Values from experiment

Researchers measured Al (at 1060 nm) and found that its reflectance is 96 %.

When RuAsS (at 589 nm, ruarsite, natural mineral, polished section) is measured, the reflectance is 43.8 %.

When GaAs (GaAs-air interface at laser emission wavelength, near band gap) is measured, the reflectance is 32 %.

When Hg2Cl2 (at 94000 nm, residual-ray band) is measured, the reflectance is 56.5 %.